Experimental results

Task: give the experimental result for Ge (Fd-3m, diamond).
Answer: electron mobility 4500 cm²/(V s)

Task: give the experimental result for GaAs (film, n-type, vapor phase epitaxial, 7.1e14 cm-3 carriers at 300 K, Hall, 77 K).
Answer: electron mobility 72000 cm²/(V s)